Values from experiment

formula, source, pressure derivative of the bulk modulus
"CsBr (Pm-3m, CsCl structure, isothermal modulus, 300 K)", experimental, 4.96